Band-gap energy
- In₂Mo₆Te₆: 0 eV
- Mo0.5Tc0.5: 0 eV